Values from experiment

## Ir2MnAl (Fm-3m, L21, 298 K)
Experimental results
unit cell: a = 6.025 Å